Laboratory data

By experiment, one obtains for LiNbO3 (trigonal, 293 K) an elastic constant C11 of 201.6 GPa.